When Nd1.2Sr1.8Mn2O7 (polycrystal, in-plane Mn-O(3), for Mn-O, 298 K) is measured, the bond length is 1.921 Å.

Researchers measured LiBO2 (mean over LiO4 tetrahedron, for Li-O) and found that its bond length is 1.967 Å.